Values from experiment

[measured] CoB (orthorhombic): unit cell = a = 3.95 Å, b = 5.24 Å, c = 3.04 Å
[measured] Sr2Co2O5 (brownmillerite): unit cell = a = 15.74 Å
[measured] Y2Mo3O12 (powder, orthorhombic, 413 K): unit cell = a = 13.87 Å, b = 9.92 Å, c = 10 Å
[measured] Al23CuFe4 (orthorhombic): unit cell = a = 6.43 Å, b = 7.46 Å, c = 8.78 Å
[measured] Mo5Si3 (P63/mcm, hexagonal, stabilized by carbon): unit cell = a = 7.27 Å, c = 4.99 Å
[measured] TaC (Fm-3m, NaCl type): unit cell = a = 4.46 Å
[measured] Ca19Al(Al10Mg2)Si18O69(OH)9 (P4/n, powder, alumovesuvianite): unit cell = a = 15.56 Å, c = 11.85 Å
[measured] TiLi5N3 (Ia-3, fluorite superstructure): unit cell = a = 9.73 Å
[measured] Er5S7 (monoclinic): unit cell = a = 12.67 Å, b = 3.77 Å, c = 11.48 Å
[measured] Ti3Sb (Pm-3n, A15): unit cell = a = 5.22 Å
[measured] TlSr1.25La0.75CuO5 (P4/mmm, powder, 1021 type, oxygen content 5+delta): unit cell = a = 3.77 Å, c = 8.9 Å
[measured] Yb0.05Ta0.15W0.85O3 (orthorhombic perovskite): unit cell = a = 5.28 Å, b = 5.37 Å, c = 3.76 Å
[measured] PbSbO2Cl (nadorite): unit cell = a = 5.6 Å, b = 5.44 Å, c = 12.22 Å
[measured] Ba5Si8O21: unit cell = b = 4.7 Å, c = 13.9 Å
[measured] Ce2Zr2.76Ba0.08Nb0.16(MoO4)9 (R-3c, ceramic, trigonal, 298 K): unit cell = a = 9.84 Å, c = 58.93 Å
[measured] Ca8.20Co1.80(PO4)6F2 (P63/m, apatite): unit cell = a = 9.35 Å, c = 6.84 Å